Reported measurements

Be3Al2Si6O18 (P6/mcc, beryl, 298 K) by measurement -> unit cell a = 9.215 Å
MgC2 (tetragonal) by measurement -> unit cell a = 3.92 Å, c = 5.02 Å
Na2Ti4O9 (monoclinic) by measurement -> unit cell a = 17.38 Å, b = 3.784 Å, c = 11.99 Å
UCo2 (Fd-3m, MgCu2 type) by measurement -> unit cell a = 7.002 Å
LiAlSi4O10 (high-temperature quartz type (β-eucryptite type) solid solution, roasted natural petalite, hexagonal cell with doubled c axis) by measurement -> unit cell a = 5.13 Å, c = 10.89 Å
CoSbS (costibite) by measurement -> unit cell a = 4.873 Å, b = 5.852 Å, c = 3.608 Å
Mg1.1Fe1.85Sb0.05O4 (Fd-3m, polycrystal, spinel) by measurement -> unit cell a = 8.396 Å
CaCO3 (orthorhombic) by measurement -> unit cell a = 7.968 Å, c = 4.958 Å